Laboratory data

## Pd (for H)
Experimental results
heat of adsorption: 13 kcal/mol

## Rh (film, initial heat, evaporated metal film where possible, for H2)
Experimental results
heat of adsorption: 26 kcal/mol

## W (dilute layer, chemisorption, for Rb)
Experimental results
heat of adsorption: 60 kcal/mol

## W (Im-3m, (110) face, bcc, for H)
Experimental results
heat of adsorption: 68 kcal/mol

## W (initial differential heat, for H2, 273 to 293 K)
Experimental results
heat of adsorption: 34 kcal/mol

## Fe ((111) face, initial heat, low coverage, for N2)
Experimental results
heat of adsorption: 51 kcal/mol

## Pt ((111) face, for CO)
Experimental results
heat of adsorption: 33 kcal/mol

## W (polycrystal, desorption activation energy, clean surface, nonactivated adsorption, for Au)
Experimental results
heat of adsorption: 105 kcal/mol

## Fe ((110) face, bond energy per adsorbed atom, for H)
Experimental results
heat of adsorption: 64 kcal/mol

## Nb (film, initial heat, for CO2, 298 K)
Experimental results
heat of adsorption: 162 kcal/mol

## Mo (chemisorption, for H2)
Experimental results
heat of adsorption: 40 kcal/mol

## Cr2O3 (initial heat, low coverage, for CO, 273 K)
Experimental results
heat of adsorption: 15 kcal/mol

## Pd ((111) face, zero coverage, for H2, 298 K)
Experimental results
heat of adsorption: 20.8 kcal/mol

## Ir (chemisorption, for H2)
Experimental results
heat of adsorption: 26 kcal/mol

## Mo (film, initial heat, low coverage, evaporated film, for O2)
Experimental results
heat of adsorption: 172 kcal/mol

## Ta (film, initial value, for CO, 273 K)
Experimental results
heat of adsorption: 134 kcal/mol